{"formula": "Mn (800 K)", "source": "experimental", "density [kg/m³]": 7110}
{"formula": "B (R-3m, β-rhombohedral)", "source": "experimental", "density [kg/m³]": 2340}